When PbBi2Ta2O9 is measured, the unit cell is c = 25.4 Å.

Researchers measured BiTeI and found that its unit cell is a = 4.31 Å, c = 6.83 Å.

Researchers measured SeO2 (selenolite) and found that its unit cell is a = 8.37 Å, c = 5.06 Å.

Researchers measured YInAu2 (Fm-3m, Heusler type, cubic cell doubled relative to CsCl cell, 298 K) and found that its unit cell is a = 6.89 Å.

When CdS is measured, the unit cell is a = 4.14 Å, c = 6.71 Å.

When Co (α, fcc, phase stable above 400 C) is measured, the unit cell is a = 3.55 Å.

When Ca2B6O11(H2O)13 (inyoite) is measured, the unit cell is a = 10.63 Å, b = 12.06 Å, c = 8.4 Å.

Researchers measured Tm3Sc2Al3O12 (Ia-3d) and found that its unit cell is a = 12.22 Å.